{"formula": "Al2O3 (ceramic, 99.5% alumina ceramic)", "source": "experimental", "linear thermal expansion coefficient [10⁻⁶/K]": 6}
{"formula": "YBa2Cu3O7 (oxygen content 7-x, along b)", "source": "experimental", "linear thermal expansion coefficient [10⁻⁶/K]": 10}
{"formula": "BaB6 (298 to 1273 K)", "source": "experimental", "linear thermal expansion coefficient [10⁻⁶/K]": 6.47}
{"formula": "CaSiO3 (pseudowollastonite, mean coefficient)", "source": "experimental", "linear thermal expansion coefficient [10⁻⁶/K]": 9.6}
{"formula": "Y2(WO4)3 (orthorhombic, along a, 293 to 1073 K)", "source": "experimental", "linear thermal expansion coefficient [10⁻⁶/K]": -10.4}
{"formula": "Au0.525Cd0.475 (β' (orthorhombic), along normal to (111), 293 to 318 K)", "source": "experimental", "linear thermal expansion coefficient [10⁻⁶/K]": 99}
{"formula": "Cu (electrodeposited, sulfate bath, 293 to 473 K)", "source": "experimental", "linear thermal expansion coefficient [10⁻⁶/K]": 17.1}
{"formula": "Zr (P63/mmc, α, hcp, 293 to 473 K)", "source": "experimental", "linear thermal expansion coefficient [10⁻⁶/K]": 5.4}